Reported measurements

When LiNbO3 (r13, unclamped, 298 K) is measured, the Pockels coefficient is 8.6 pm/V. Researchers measured Sr0.75Ba0.25Nb2O6 (at 633 nm, tungsten bronze, r33, unclamped) and found that its Pockels coefficient is 1300 pm/V.